{"formula": "Fe3S4 (Fd-3m, powder, greigite, tetrahedral site, for Fe-S)", "source": "measured", "bond length [Å]": 2.1}